Experimental results

## WB
Measured results
melting point: 2665 °C

## V2O5 (approximate)
Measured results
melting point: 670 °C

## Fe2O3 (α)
Measured results
melting point: 1562 °C

## SnTe (Fm-3m, rock salt)
Measured results
melting point: 807 °C

## Cl2O (solid)
Measured results
melting point: -116 °C

## Al(BH4)3
Measured results
melting point: -64.5 °C

## Pu (ε (bcc))
Measured results
melting point: 641 °C

## Al2(SO4)3(H2O)18
Measured results
melting point: 85.8 °C

## Co2Al5
Measured results
melting point: 1170 °C

## RuO4 (orthorhombic)
Measured results
melting point: 25.5 °C

## Ag2FeSnTe4 (congruent)
Measured results
melting point: 647 °C

## SbCl3
Measured results
melting point: 73.2 °C

## PbTe
Measured results
melting point: 925 °C

## Cs3VO4
Measured results
melting point: 1200 °C

## N2 (solid)
Measured results
melting point: -210 °C

## Pt (Fm-3m, fcc)
Measured results
melting point: 1771 °C

## Te (crystalline)
Measured results
melting point: 452 °C

## V2C (hexagonal, incongruent, peritectic)
Measured results
melting point: 2165 °C

## Bi2Sr2CaCu2O8 (film, Bi-2212, partial melting, DTA peak, thick film on silver, cation ratio 2.09:2.03:0.78:2.11, in 1% O2/99% Ar)
Measured results
melting point: 856.5 °C

## Ag0.972Pt0.028 (5 wt% Pt)
Measured results
melting point: 965 °C

## Ta2O5 (α)
Measured results
melting point: 1880 °C

## CNBr
Measured results
melting point: 52 °C

## SbF3
Measured results
melting point: 292 °C

## Cu0.854Zn0.146
Measured results
melting point: 1030 °C